Measurements on AlSb (F-43m, zincblende, indirect, 0 K) yield a band gap of 1.68 eV.
By experiment, one obtains for Cs2CdSn3Se8 (orthorhombic) a band gap of 2.16 eV.
By experiment, one obtains for WO3 (normal WO3 without facet control) a band gap of 2.85 eV.
Measurements on BN (cubic (c-BN)) yield a band gap of 6.35 eV.
By experiment, one obtains for GaAs0.6P0.4 (film, direct, epitaxial layer on GaAs) a band gap of 1.92 eV.
Measurements on Ga2S3 yield a band gap of 2.8 eV.
Measurements on AlP (F-43m, zincblende, conduction-band minimum at X, 298 K) yield a band gap of 2.45 eV.
By experiment, one obtains for LiGaO2 (orthorhombic) a band gap of 5.6 eV.
Measurements on SiC (P63mc, 4H, approximate value) yield a band gap of 3.3 eV.
Measurements on AlN yield a band gap of 5.74 eV.
Measurements on Ba5Ta4O15 (powder, layered perovskite type) yield a band gap of 3.9 eV.
Measurements on Se (grey (trigonal)) yield a band gap of 1.8 eV.
Measurements on In2Se3 (β, extrapolated to 0 K, assuming intrinsic conduction, electrical conductivity) yield a band gap of 1.42 eV.
Measurements on BeAl2O4 (Pnma, approximate value) yield a band gap of 9.0 eV.
Measurements on ZrO2 (cubic) yield a band gap of 5.7 eV.
Measurements on In0.79Ga0.21As0.46P0.54 (film, p-type absorber layer in solar cell, grown at 550 C; composition estimated from XRD and EL peak, electroluminescence) yield a band gap of 1.03 eV.
Measurements on SnSe yield a band gap of 1.0 eV.
Measurements on MoO3 yield a band gap of 3.24 eV.
Measurements on MnO2 (β, thermal gap from intrinsic conduction, intrinsic conductivity vs temperature) yield a band gap of 0.26 eV.
By experiment, one obtains for CdGeAs2 (photoconductivity, 295 K) a band gap of 0.5 eV.
Measurements on GaSb (direct, 80 K) yield a band gap of 0.81 eV.
Measurements on GaSb (zincblende, 300 K) yield a band gap of 0.67 eV.
By experiment, one obtains for InAs (direct, bulk, 298 K) a band gap of 0.35 eV.
Measurements on TlInTe2 (indirect) yield a band gap of 0.86 eV.